Values from experiment

[measured] Si3N4 (ceramic, hot pressed, approximate): Vickers hardness = 1600 kgf/mm²
[measured] CoFeNiPt (Fm-3m, polycrystal, fcc, annealed, load near 5 N): Vickers hardness = 188 kgf/mm²
[measured] Mo0.9937Ir0.0063 (300 K): Vickers hardness = 212 kgf/mm²
[measured] Rh0.322Pt0.678 (HV 5): Vickers hardness = 123 kgf/mm²
[measured] Pd77.5Cu6Si16.5 (amorphous, metallic glass): Vickers hardness = 500 kgf/mm²
[measured] Nb (polycrystal, 99.97% pure, recrystallized): Vickers hardness = 65 kgf/mm²
[measured] U (polycrystal, α, alpha-rolled, longitudinal specimen, 10-15 kg load): Vickers hardness = 240 kgf/mm²
[measured] Ti3Al (P63/mmc, polycrystal, DO19, homogenised, 300 g load): Vickers hardness = 250 kgf/mm²
[measured] Fe73.7Si16.6Al9.7: Vickers hardness = 450 kgf/mm²
[measured] PbS: Vickers hardness = 93 kgf/mm²
[measured] Mo0.797Re0.203 (77 K): Vickers hardness = 383 kgf/mm²
[measured] Mo (298 K): Vickers hardness = 212 kgf/mm²
[measured] TiB2 (298 K): Vickers hardness = 3400 kgf/mm²
[measured] Fe71.7Al28.3 (Alfenol, nominal composition from wt%): Vickers hardness = 350 kgf/mm²